Measured properties

| formula | density [g/cm³], measured |
|---|---|
| MgAlBO4 (sinhalite) | 3.5 |
| Co0.070Pd0.930 (composition converted from weight percent, 293 K) | 12 |
| Tc (P63/mmc, hcp, 293 K) | 12 |
| N2 (P63/mmc, β, hcp, 39 K) | 0.99 |
| Mg3Al2Si3O12 (pyrope, garnet, 298 K) | 3.6 |
| (MnO)0.253(ZnO)0.221(Fe2O3)0.526 (ceramic, hot-pressed, porosity below 1%) | 5.1 |
| Np (α, orthorhombic) | 20 |
| SiO2 (P21/c, baddeleyite-type) | 4.3 |
| AlSb | 4.2 |
| Zr0.92Y0.16O2.08 (Fm-3m, fluorite) | 6 |
| PCl5 (298 K) | 2.1 |
| NaMg2Al(Al2Si2O10)(OH)2 (preiswerkite) | 3 |
| Cu0.706Zn0.294 (30 wt% Zn) | 8.5 |
| PbS (Fm-3m, rock-salt, 300 K) | 7.6 |
| Ca10(SiO4)3(SO4)3(OH)2 (hydroxylellestadite, hexagonal) | 3.1 |
| Fe0.945O (Fm-3m, wustite, NaCl type) | 5.7 |
| HoBe13 | 3.5 |
| Hg3Tl4As8Sb2S20 (vrbaite) | 5.4 |
| Y (P63/mmc, hcp, 298 K) | 4.5 |
| Pb2(SO4)O (lanarkite) | 6.9 |
| InSn2Bi3Se8 (monoclinic, calculated from X-ray cell) | 7 |
| MoC (γ, hexagonal) | 8.7 |
| HKMg2B12O16(OH)10(H2O)4 (C2/c, kaliborite, measured specific gravity) | 2.1 |
| TiN (film, fcc) | 5.3 |
| RbBr (300 K) | 3.3 |
| ZrB12 (UB12 type) | 3.7 |
| CuAsSe (Pbcn) | 5.5 |
| MgCr2O4 (Fd-3m, spinel, given as specific gravity) | 4.4 |
| PbClF (P4/nmm, matlockite) | 7 |
| CsNb6Cl12O2 (P21/c, X-ray density, 295 K) | 3.9 |
| Al6Si2O13 (ceramic, mullite, as-sintered translucent ceramic) | 3.1 |
| Pt (at STP) | 21 |